## LiFePO4 (Pnma, olivine, to O(3) site, longer pair, for Fe-O)
Experimental results
bond length: 2.3 Å

## Pr (α, hexagonal, for Pr-Pr, 298 K)
Experimental results
bond length: 3.6 Å

## Y2SiO5 (C2/c, monoclinic, mean over 7-coordinated Y(I) site, for Y-O)
Experimental results
bond length: 2.3 Å

## K2SrCu(NO2)6 (intermediate bond of Jahn-Teller elongated octahedron, for Cu-N)
Experimental results
bond length: 2 Å

## Dy (P63/mmc, hcp, for Dy-Dy, 298 K)
Experimental results
bond length: 3.5 Å

## Cr(NH3)3(O2)2 (Pnma, orthorhombic, shortest of four, Cr in 8-fold position, for Cr-O)
Experimental results
bond length: 1.9 Å

## Na2Pd(CN)4(H2O)3 (ion 2, C3 site, uncorrected for thermal motion, for Pd-C)
Experimental results
bond length: 2 Å

## Mg2Al4Si5O18 (Cccm, cordierite, mean over T1-1 tetrahedral site, for Al-O)
Experimental results
bond length: 1.8 Å

## ZnCl2(NH3)2 (Imma, orthorhombic, for Zn-N)
Experimental results
bond length: 2 Å

## KAlSi3O8 (P-1, microcline, mean over T1(m) tetrahedron, for Si-O)
Experimental results
bond length: 1.6 Å

## Gd2SiO5 (P21/c, monoclinic, P21/c, average over 7-coordinate Gd1 site, for Gd-O)
Experimental results
bond length: 2.4 Å

## V3Si (Pm-3n, A15, for V-V)
Experimental results
bond length: 2.4 Å

## Ce (fcc, for Ce-Ce)
Experimental results
bond length: 3.6 Å

## AuCu3 (Pm-3m, AuCu3 type, for Cu-Cu)
Experimental results
bond length: 2.6 Å

## As2O5 (mean, octahedral AsO6 site, for As-O)
Experimental results
bond length: 1.8 Å

## LiEu3O4 (Pnma, shortest distance at Eu2+ site Eu(3), for Eu-O)
Experimental results
bond length: 2.6 Å

## Y(OH)3 (P63/m, Y(OH)3 type, for Y-O)
Experimental results
bond length: 2.4 Å

## Nb (cI2, for Nb-Nb, 298 K)
Experimental results
bond length: 2.9 Å

## Pd (fcc, for Pd-Pd)
Experimental results
bond length: 2.7 Å

## P (P2/c, Hittorf (violet), mean P-P distance, for P-P)
Experimental results
bond length: 2.2 Å

## SnNi3 (hP8, for Ni-Ni)
Experimental results
bond length: 2.6 Å

## CoF3 (rhombohedral, for Co-F)
Experimental results
bond length: 1.9 Å

## Ce (Fm-3m, fcc, low-temperature, collapsed phase below -150 C, for Ce-Ce)
Experimental results
bond length: 3.4 Å

## Tl2Ba2CuO6.080 (Tl-2201, tetragonal, sample with Tc 48 K, for Cu-O)
Experimental results
bond length: 1.9 Å

## CoP3 (Im-3, skutterudite, for Co-P, 298 K)
Experimental results
bond length: 2.2 Å

## Cd(OH)2 (P-3m1, brucite type, for Cd-O)
Experimental results
bond length: 2.3 Å

## Mg3Al2Si3O12 (pyrope, mean over the six bonds of the octahedral site, for Al-O)
Experimental results
bond length: 1.9 Å

## (NH4)2PdS11(H2O)2 (P4/mnc, for Pd-S)
Experimental results
bond length: 2.3 Å

## CaCu2Si2 (I4/mmm, ThCr2Si2 type, for Si-Si)
Experimental results
bond length: 2.3 Å

## H2O (ice Ih, hydrogen-bonded O-O distance, oblique to c, for O-O, 123 K)
Experimental results
bond length: 2.8 Å

## BeSe (F-43m, zincblende, for Be-Se)
Experimental results
bond length: 2.2 Å

## CsOH (Cmcm, powder, orthorhombic, for Cs-O, 298 K)
Experimental results
bond length: 2.9 Å